Reported measurements

By experiment, one obtains for Fe (γ, for H, 1373 K) a diffusion coefficient of 0.00019 cm²/s. Measurements on Li13Sn5 (chemical diffusion coefficient (not self-diffusion), maximum within phase's composition range, for Li, 688 K) yield a diffusion coefficient of 0.00076 cm²/s. Measurements on Ti (Im-3m, bcc, for Ta, 1187 K) yield a diffusion coefficient of 1.86e-10 cm²/s. Measurements on Si (effective value, highly dislocated (plastically deformed) Si, for Au, 1427 K) yield a diffusion coefficient of 5e-07 cm²/s. By experiment, one obtains for Zr (P63/mmc, α, for Fe, in the basal plane, 1032 K) a diffusion coefficient of 3.4e-07 cm²/s. Measurements on Al (for Al, 673 K) yield a diffusion coefficient of 1.45e-11 cm²/s. Measurements on Si (intrinsic diffusion, for B, 1173 K) yield a diffusion coefficient of 1.5e-15 cm²/s. Measurements on Gd (α, at 90% of melting temperature, for O) yield a diffusion coefficient of 7.5e-06 cm²/s. Measurements on NiAl2O4 (spinel, average across growing product layer, derived from parabolic rate constant, thermal heating without irradiation, for Al, 1473 K) yield a diffusion coefficient of 4.2e-14 cm²/s. By experiment, one obtains for Ti0.9908Ni0.0092 (Im-3m, β, for Ti, 1184.15 K) a diffusion coefficient of 7.89e-10 cm²/s. Measurements on KAlSi3O8 (microcline, for Na, 1123 K) yield a diffusion coefficient of 2e-10 cm²/s. Measurements on Pd0.18Au0.22Ag0.6 (partial (direct) coefficient in ternary alloy, Pd as dependent component, for Au, 1313 K) yield a diffusion coefficient of 1.59e-09 cm²/s. By experiment, one obtains for La0.80Sr0.20MnO3 (tracer D*, 1 atm O2, for O, 1273 K) a diffusion coefficient of 6.6e-13 cm²/s. By experiment, one obtains for Si (for C, 1373 K) a diffusion coefficient of 8e-12 cm²/s. By experiment, one obtains for Ni (Fm-3m, fcc, for H, 293 K) a diffusion coefficient of 4.1e-10 cm²/s. Measurements on AgI (for Cu, 753 K) yield a diffusion coefficient of 3.9e-05 cm²/s.